Experimental results

composition, source, refractive index
"Cu(UO2)2(PO4)2(H2O)8 (at 425 nm, torbernite, air dried to 8 H2O, in the basal plane)", measured, 1.651
"Al(UO2)2(PO4)2(OH)(H2O)8 (C2/c, at 589 nm, threadgoldite, greatest principal value)", measured, 1.588
"KNbO3 (at 633 nm, least principal value)", measured, 2.169
"Ca2Fe3(AsO4)3O2(H2O)3 (C2/c, at 589 nm, arseniosiderite, middle principal value)", measured, 1.88